{"formula": "Tl5.6As15S25.3 (P21/c, imhofite, average, for As-S)", "source": "measured", "bond length [Å]": 2.29}
{"formula": "Nb6Cl14 (Cmce, M(1)-M(2) within Nb6 cluster, for Nb-Nb)", "source": "measured", "bond length [Å]": 2.89}
{"formula": "K3Pd(SO3)2HCl2 (Cmc21, orthorhombic, for Pd-S)", "source": "measured", "bond length [Å]": 2.254}
{"formula": "VCrO4 (Cmcm, longer of two distances, for Cr-O)", "source": "measured", "bond length [Å]": 2.03}
{"formula": "Mn2O3 (orthorhombic bixbyite, shortest of several Mn-O distances, for Mn-O)", "source": "measured", "bond length [Å]": 1.875}
{"formula": "FeOOH (lepidocrocite, shortest bonds of octahedron, for Fe-O)", "source": "measured", "bond length [Å]": 2}
{"formula": "(NH4)2CrF5(H2O)6 (C2/c, for Cr-O)", "source": "measured", "bond length [Å]": 1.965}
{"formula": "SiO2 (same in the different forms of silica, for Si-O)", "source": "measured", "bond length [Å]": 1.61}